Measured properties

compound	resistivity (measured) [μΩ cm]
Ti6O11 (electrical conductivity, 298 K)	15900
ZrN (cubic, 293 K)	20
Sn (I41/amd, β, in the basal plane)	9.2
Rb (273 K)	11.29
Sb (R-3m, α, rhombohedral, 293 K)	41.7
Cu0.6Ni0.4 (80 K)	45
CoSi2 (film, epitaxial on Si)	15
Pu (293 K)	142.95